Measured properties

SiC (ceramic, pressureless sintered) was studied experimentally, and its Young's modulus equals 402 GPa. As measured, SiC (ceramic, hot pressed, typical value, 293 K) is found to have a Young's modulus of 450 GPa.